Measured properties

Measurements on IF7 (orthorhombic, 128 K) yield a unit cell of a = 8.74 Å, b = 8.87 Å, c = 6.14 Å.
Measurements on NaCaB5O9(H2O)5 (probertite) yield a unit cell of a = 13.88 Å, b = 12.56 Å, c = 6.609 Å.